Experimental results

Experiment gives HfO2 (film, mixed monoclinic and tetragonal phases, ALD film, maximum versus thickness) a static permittivity of 26.
Experiments find that Al2O3 (ceramic, 99.5% alumina, microwave) has a static permittivity of 9.6.
Experiment gives Tb(Ti0.5W0.5)O4 (ceramic, at 6.6 GHz) a static permittivity of 19.05.
Experiment gives Ca0.65La0.28Ce0.07Ti0.65Al0.35O3 (ceramic, at microwave frequency) a static permittivity of 42.7.
Experiments find that SrTiO3 (ceramic, at microwave frequencies) has a static permittivity of 270.
Experiment gives Zn2SiO4 (ceramic, willemite, microwave frequency, sintered at 1340 C) a static permittivity of 6.6.
Experiment gives SrCO3 (strontianite) a static permittivity of 7.
Experiments find that SiO2 (amorphous, fused quartz, at 1 MHz) has a static permittivity of 3.9.
Experiments find that BaTiO3 (tetragonal, constant stress, along c, 298 K) has a static permittivity of 168.
Experiment gives NaCl (at 1 MHz and 3 GHz) a static permittivity of 5.9.
Experiments find that RbI (at 5 kHz, 298 K) has a static permittivity of 4.94.
Experiments find that TbScO3 (amorphous, film, thin film on Si) has a static permittivity of 26.
Experiment gives LiNbO3 (unclamped, congruent, doped 1 mol% ZrO2, along c, 298 K) a static permittivity of 35.
Experiments find that SrTiO3 (Pm-3m, cubic perovskite, at 1 kHz, 298 K) has a static permittivity of 370.
Experiment gives S (along b) a static permittivity of 3.82.
Experiments find that GaSe (P63/mmc, hexagonal, along c) has a static permittivity of 6.18.